Experimental results

In the laboratory, K2Mo8O16 (Mo(2)-O(1'), regular clusters, for Mo-O) shows a bond length of 2.062 Å. In the laboratory, K2Si4O9 (wadeite-type, six equal Si-O in SiO6 octahedron, for Si-O) shows a bond length of 1.778 Å.